Laboratory data

According to lab measurements, In (isothermal, 298 K) has a pressure derivative of the bulk modulus of 5.095. According to lab measurements, CaO (Fm-3m, halite) has a pressure derivative of the bulk modulus of 5.23.